Measured properties

[experimental] Cs2ZrI6 (Fm-3m, K2PtCl6 type): unit cell = a = 11.613 Å
[experimental] (NH4)2H3IO6 (R-3, phase I, trigonal, 298 K): unit cell = a = 6.928 Å, c = 11.159 Å
[experimental] Pb3U8O24(OH)6(H2O)3 (curite): unit cell = a = 12.551 Å, b = 13.003 Å, c = 8.39 Å
[experimental] V4C3 (fcc): unit cell = a = 4.16 Å
[experimental] SnBi6Te10 (trigonal, along c): unit cell = c = 102.47 Å
[experimental] Mg3Si4O10(OH)2 (talc 1Tc, triclinic cell): unit cell = a = 5.293 Å, b = 9.179 Å, c = 9.496 Å
[experimental] LuSi2 (hexagonal): unit cell = a = 3.74 Å
[experimental] CsF (fcc, 298 K): unit cell = a = 6.014 Å
[experimental] Cu2S (film, hexagonal): unit cell = a = 3.959 Å, c = 6.784 Å
[experimental] Tc (P63/mmc, hcp, 298 K): unit cell = a = 2.735 Å, c = 4.388 Å
[experimental] HfNiSn (F-43m, powder, AgAsMg type): unit cell = a = 6.083 Å
[experimental] CdGaInS4 (hexagonal): unit cell = a = 3.915 Å, c = 12.725 Å
[experimental] AlN (P63mc, film, wurtzite, as-grown sputtered 1.5 um film on sapphire, strained): unit cell = c = 4.978 Å
[experimental] Cu0.4Mg0.6Al2O4 (Fd-3m, spinel, quenched from 1173 K): unit cell = a = 8.082 Å
[experimental] Bi3Ru3O11 (Pn-3, Bi3GaSb2O11 type): unit cell = a = 9.302 Å
[experimental] Na3Fe(SO4)3(H2O)3 (P-3, ferrinatrite): unit cell = a = 15.56 Å, c = 8.666 Å
[experimental] BaCa(CO3)2 (barytocalcite): unit cell = a = 8.092 Å, b = 5.234 Å, c = 6.544 Å
[experimental] Na2SeO3 (monoclinic): unit cell = a = 6.849 Å, b = 10.002 Å, c = 4.904 Å
[experimental] LiCd(H2O)2(BP2O8)(H2O) (hexagonal): unit cell = a = 9.711 Å, c = 16.012 Å
[experimental] (NH4)2MnF6 (powder, hexagonal, K2MnF6 type): unit cell = a = 5.91 Å, c = 9.55 Å
[experimental] CeAg2Ge2 (I4/mmm, CeAl2Ga2 type): unit cell = a = 4.296 Å, c = 10.955 Å
[experimental] AlPO4 (hexagonal, 871 to 913 K): unit cell = a = 5.04 Å, c = 11.061 Å
[experimental] Co0.75Zn0.25(OH)2 (P-3m1, brucite type): unit cell = a = 3.15 Å, c = 4.66 Å
[experimental] Sm4GaSbS9 (orthorhombic): unit cell = a = 13.64 Å, b = 13.983 Å, c = 14.166 Å
[experimental] La2MgNi9 (R-3m, LaMg2Ni9 type): unit cell = a = 5.031 Å, c = 24.302 Å
[experimental] Ga3Nb (I4/mmm, D022): unit cell = a = 3.78 Å, c = 8.71 Å
[experimental] SrCrO3 (Pm-3m, cubic perovskite): unit cell = a = 3.818 Å
[experimental] CrB2 (ceramic, 298 K): unit cell = a = 2.974 Å, c = 3.071 Å
[experimental] RbHSeO4 (III, triclinic, 298 K): unit cell = a = 19.359 Å, b = 4.619 Å, c = 7.572 Å
[experimental] La0.64Ti0.92Nb0.08O2.99 (P4/mmm, powder, A-site-deficient double perovskite, tetragonal, 1631 K): unit cell = a = 3.917 Å, c = 7.925 Å
[experimental] BeCu (cubic): unit cell = a = 2.703 Å
[experimental] SrLaAlO4 (film, 40 nm strained film on SrTiO3): unit cell = c = 12.72 Å